{"formula": "Sn (high temperature, near melting point)", "source": "measured", "mean surface energy [J/m²]": 0.685}
{"formula": "Cu (1273 K)", "source": "measured", "mean surface energy [J/m²]": 1.52}
{"formula": "Pt (near the melting point)", "source": "measured", "mean surface energy [J/m²]": 2.28}
{"formula": "Ni (polycrystal, fcc)", "source": "measured", "mean surface energy [J/m²]": 2.664}
{"formula": "SiO2 (amorphous, fused silica, approximate, solid-vapour)", "source": "measured", "mean surface energy [J/m²]": 0.3}
{"formula": "SiO2 (amorphous, surface enthalpy)", "source": "measured", "mean surface energy [J/m²]": 0.27}
{"formula": "Pb (Fm-3m, fcc)", "source": "measured", "mean surface energy [J/m²]": 0.6}
{"formula": "Mo (2540 to 2680 K)", "source": "measured", "mean surface energy [J/m²]": 2.63}
{"formula": "Al (Fm-3m, polycrystal, fcc)", "source": "measured", "mean surface energy [J/m²]": 1.169}
{"formula": "Cu (in Cu vapour, 1323 K)", "source": "measured", "mean surface energy [J/m²]": 1.67}
{"formula": "C (amorphous, film, from microdroplet wetting versus film thickness, uncertainty 30)", "source": "measured", "mean surface energy [J/m²]": 0.12}
{"formula": "Al2O3 (polycrystal, 2123 K)", "source": "measured", "mean surface energy [J/m²]": 0.9}